formula	magnetic order (measured)
Fe0.55Ni0.45 (fcc)	ferromagnetic